Ge by measurement -> elastic constant C11 129.3 GPa